Experimental results

- Fe (dilute implanted impurity with one nearest-neighbour vacancy (129Cs source), for Xe): hyperfine field (measured) 1100 kOe
- KCoF3 (perovskite, at dilute 111mCd impurity nucleus, for Cd): hyperfine field (measured) 74 kOe
- Mn2Sb (for Sb, 0 K): hyperfine field (measured) 253 kOe
- Fe3B (saturation value, one of three Fe sites, for Fe): hyperfine field (measured) 305 kOe
- FeF2 (P42/mnm, rutile, crystalline, for Fe, 0 K): hyperfine field (measured) 329 kOe
- Fe (α, saturation (low-temperature) value, for Fe): hyperfine field (measured) 340 kOe
- FeCl2 (for Fe): hyperfine field (measured) 2.8 kOe
- Fe2.95Sn0.05O4 (powder, Sn4+ on B site, for Sn, 300 K): hyperfine field (measured) 195 kOe